Values from experiment

[experimental] Ag0.943Au0.057 (10 wt% Au): melting point = 970 °C
[experimental] FeAl2O4: melting point = 1820 °C